Values from experiment

LiNbO3 (at 633 nm, r22) | measured | Pockels coefficient 6 pm/V
KNbO3 (r33) | measured | Pockels coefficient 64 pm/V
ZnSe (F-43m, at 546 nm, zincblende, r41, unclamped) | measured | Pockels coefficient 2 pm/V
GaAs (F-43m, at 1210 nm, zincblende, r41, clamped, from unclamped value and measured elastooptic p44, high-resistivity Cr-doped) | measured | Pockels coefficient -1.4 pm/V